Reported measurements

In the laboratory, SmNi4B (modified Curie-Weiss fit) shows a Curie-Weiss temperature of 44 K.
According to lab measurements, MnS (α, bulk) has a Curie-Weiss temperature of -465 K.
In the laboratory, YbCoO3 (powder, fit below 375 K) shows a Curie-Weiss temperature of -77 K.
According to lab measurements, PrCr4Al8 (I4/mmm, ThMn12 type) has a Curie-Weiss temperature of -16 K.
In the laboratory, LaMn0.8Na0.2O3 (powder) shows a Curie-Weiss temperature of 130 K.
In the laboratory, MnAlF5 (Ama2) shows a Curie-Weiss temperature of -6 K.
In the laboratory, Dy (hexagonal, along c) shows a Curie-Weiss temperature of 121 K.
According to lab measurements, CeCu4Al has a Curie-Weiss temperature of -25 K.